When CaSiO3 (wollastonite) is measured, the density is 2.91 g/cm³.
When CaV6O16(H2O)3 (metahewettite, partly dehydrated metahewettite) is measured, the density is 2.94 g/cm³.